HgSn is a metal (E_g = 0 eV). What is the band gap of HfRh? It has none, as it is a metal.